compound & method & band gap [eV] \\
\hline
SiC (4H, indirect) & experiment & 3.26 \\
AlAs (F-43m, zincblende, indirect, extrapolated to 0 K, 0 K) & experiment & 2.24 \\
Ga0.5In0.5P (direct, random alloy (disordered Ga/In), 298 K) & experiment & 1.9 \\
Rb2Hg3Sn2S8 & experiment & 2.4 \\
AlSb (indirect, Γ to X, 300 K) & experiment & 1.61 \\
AgBr (indirect, 0 K) & experiment & 2.68 \\
CdSb (Pbca, orthorhombic) & experiment & 0.56 \\
MnO2 (P42/mnm, β) & experiment & 0.26 \\
BP (F-43m, zincblende, approximate, 298 K) & experiment & 2.1 \\
WSe2 (indirect, bulk) & experiment & 1.21 \\
ZnO (0 K) & experiment & 3.42 \\
Pb0.8Sn0.2Te (Fm-3m, NaCl type, direct, at L point, 300 K) & experiment & 0.2 \\
GaSb (zincblende, direct, 298 K) & experiment & 0.73 \\
Se (300 K) & experiment & 1.89 \\
CdFe2O4 (n-type) & experiment & 2.3 \\
BN (F-43m, zincblende (cBN)) & experiment & 6.1 \\
ZnSe (F-43m, zincblende, direct, 300 K) & experiment & 2.7 \\
HfO2 (film, ion-beam sputtered) & experiment & 5.1 \\
GaN (hexagonal) & experiment & 3.51 \\
AlP (F-43m, sphalerite, indirect, minimum at X, 300 K) & experiment & 2.43 \\
K2Sn2S8 (monoclinic) & experiment & 2.16 \\
SiC (F-43m, 3C, at low temperature) & experiment & 2.4 \\
Al0.3Ga0.7As (film, p-type) & experiment & 1.82 \\
Cu2O (p-type) & experiment & 2.2 \\
Ga2Te3 (defect zinc blende) & experiment & 1.2 \\
Cu2O & experiment & 1.9 \\
Ca12Al14O33 (undoped insulator, to cage conduction band) & experiment & 6.5 \\
ZnO (wurtzite, direct) & experiment & 3.2 \\
RbInSnSe4 (cubic) & experiment & 2.1 \\
Al0.37Ga0.63As & experiment & 1.93 \\
GaP (F-43m, zincblende, indirect, 77 K) & experiment & 2.34 \\
SnSe (orthorhombic distorted rock salt, indirect, 300 K) & experiment & 0.9 \\